Laboratory data

According to lab measurements, SnF4 (terminal (axial) F, for Sn-F) has a bond length of 1.88 Å.
According to lab measurements, K3CO3F (R-3c, for C-O) has a bond length of 1.289 Å.
According to lab measurements, Cu2Cl(OH)3 (Pnma, atacamite, shortest Cu-Cl, Cu(2) site, for Cu-Cl) has a bond length of 2.75 Å.
In the laboratory, Lu2S3 (R-3c, corundum, shortest, for Lu-S) shows a bond length of 2.64 Å.
In the laboratory, MgFe2O4 (Fd-3m, spinel, tetrahedral site, 10% Mg on site, for Fe-O) shows a bond length of 1.911 Å.
According to lab measurements, LaCl3(H2O)7 (shorter of two bridging La-Cl distances, for La-Cl) has a bond length of 2.924 Å.
According to lab measurements, Ti2O3 (R-3c, corundum, nearest cation-cation pair along [001], for Ti-Ti, along c) has a bond length of 2.59 Å.
According to lab measurements, CuCl (sphalerite, for Cu-Cl) has a bond length of 2.34 Å.
In the laboratory, Mg3Al2(SiO4)3 (pyrope, shorter of two distances, for Mg-O) shows a bond length of 2.197 Å.
According to lab measurements, Ca6Al2(OH)12(SO4)3(H2O)26 (P31c, ettringite, Al(1) site, for Al-O) has a bond length of 1.92 Å.
In the laboratory, SbNbO4 (shortest Sb(III)-O distance, for Sb-O) shows a bond length of 2.008 Å.
According to lab measurements, Li(NH3)1.7C28.8 (stage-2 graphite intercalation compound, for C-C) has a bond length of 1.433 Å.
According to lab measurements, Lu5Pd4Ge8 (P21/m, shortest, Pd2-Ge4, for Pd-Ge) has a bond length of 2.512 Å.
In the laboratory, Sn (white, for Sn-Sn) shows a bond length of 3.023 Å.
In the laboratory, CuSbS2 (shortest bond at Sb site, for Sb-S) shows a bond length of 2.44 Å.
In the laboratory, NaV2O5 (V1-O1 bond, for V-O) shows a bond length of 1.69 Å.
In the laboratory, Ca3(PO4)2 (average over E1 tetrahedron, for P-O) shows a bond length of 1.54 Å.
According to lab measurements, FeNb2O6 (Pbcn, columbite, shortest of three Fe-O distances, for Fe-O) has a bond length of 2.094 Å.
According to lab measurements, PuRu2 (Fd-3m, Cu2Mg type, Pu-rich, for Ru-Ru) has a bond length of 2.64 Å.
According to lab measurements, Zn3As2 (P42/nmc, for Zn-As) has a bond length of 2.43 Å.
According to lab measurements, Pr (to 6 neighbours in same close-packed layer, for Pr-Pr, 298 K) has a bond length of 3.672 Å.
According to lab measurements, K2ZrF6 (average Zr-F, eight-coordinate Zr, for Zr-F) has a bond length of 2.114 Å.
According to lab measurements, CrO3 (bridging O, for Cr-O) has a bond length of 1.748 Å.
In the laboratory, Ce2Sb (minimum Ce-Ce spacing, for Ce-Ce) shows a bond length of 3.22 Å.
According to lab measurements, Th(NO3)4(H2O)5 (Fdd2, orthorhombic, shortest N-O, N(1)-O(13) in nitrate group, for N-O) has a bond length of 1.202 Å.
In the laboratory, In (tetragonal, four closest neighbours, for In-In) shows a bond length of 3.252 Å.
In the laboratory, CaBe2P2O8 (P21/c, hurlbutite, Be2-O2, for Be-O) shows a bond length of 1.6 Å.
According to lab measurements, Li6WN4 (P42/nmc, fluorite-derived, Li(2) site, mean over 4 neighbours, for Li-N) has a bond length of 2.12 Å.
In the laboratory, In2O3 (R-3c, corundum, shorter of two In-O distances, for In-O) shows a bond length of 2.07 Å.
In the laboratory, NiP2 (C2/c, PdP2 type, one of two distances, for P-P, 298 K) shows a bond length of 2.221 Å.
In the laboratory, CaF2 (Fm-3m, fluorite, for Ca-F) shows a bond length of 2.38 Å.
In the laboratory, NaH (Fm-3m, rock-salt, for Na-H) shows a bond length of 2.44 Å.